Some typical values of the band gap are 0 eV for titanium aluminium carbide 312 (Ti₃AlC₂), 0 eV for Ti₇₅Nb₂₅, 2.2 eV for La₅Ti₂AgS₅O₇ and 1.38 eV for Cs₂TiI₂Br₄.